Experimental results

Y0.12Sm0.08Eu0.26Dy0.18Ho0.36Ba2Cu3O7 (film, pulsed laser deposited, oxygen content 7-δ) was studied experimentally, and its superconducting temperature equals 90.5 K.
NbN (Fm-3m, film, B1, CVD on carbon fiber) was studied experimentally, and its superconducting temperature equals 16.4 K.
As measured, NaFe0.925Co0.075As (approximate) is found to have a superconducting temperature of 11 K.
FeTe0.6Se0.4 was studied experimentally, and its superconducting temperature equals 13 K.
As measured, Nb3Ge (amorphous, amorphous or highly disordered) is found to have a superconducting temperature of 3.6 K.
As measured, NbB (half of normal resistance lost) is found to have a superconducting temperature of 6 K.
Pd0.9Pt0.1Te2 (C6) was studied experimentally, and its superconducting temperature equals 1.65 K.
As measured, LiTi2O4 (approximate) is found to have a superconducting temperature of 12.4 K.
NbSnV2 (A15) was studied experimentally, and its superconducting temperature equals 5.5 K.
As measured, Nb3Si (Pm-3n, A15, very disordered sample, expanded lattice) is found to have a superconducting temperature of 9 K.
B4HoIr4 (B4CeCo4 type (tP18)) was studied experimentally, and its superconducting temperature equals 2 K.
DyMo6S8 (nominal Dy content 1.0 to 1.2) was studied experimentally, and its superconducting temperature equals 2.05 K.
Tl0.5Pb0.5Sr2CuO5 (P4/mmm, tetragonal) was studied experimentally, and its superconducting temperature equals 60 K.
As measured, Rb3C60 (prepared from fcc C60) is found to have a superconducting temperature of 30 K.
As measured, YBa2Cu3O6.97 (twinned, transition width 0.36 K) is found to have a superconducting temperature of 90.5 K.
As measured, Bi2Sr2CaCu2O8 (Bi-2212) is found to have a superconducting temperature of 92 K.